Reported measurements

[lab-measured] BaO (apparent (Richardson) work function): work function = 1.4 eV
[lab-measured] W ((610) face, 78 K): work function = 4.43 eV
[lab-measured] Ce (film, polycrystalline film): work function = 2.9 eV
[lab-measured] Cs (bcc, printed beside the (100) row; possibly polycrystalline or film, orientation mark not legible): work function = 2.14 eV
[lab-measured] WSe2 (effective work function of 2D material layer, surface not stated clean): work function = 4.45 eV
[lab-measured] Mo ((111) face, relative to emitter average): work function = 4.19 eV
[lab-measured] Cu ((001) face): work function = 4.6 eV
[lab-measured] Pt (average of reported values): work function = 5.36 eV
[lab-measured] CrB2 (hexagonal): work function = 3.4 eV
[lab-measured] Al (metal gate electrode in MOS capacitor): work function = 4.1 eV
[lab-measured] Os: work function = 5.4 eV
[lab-measured] Cd (polycrystal): work function = 4.01 eV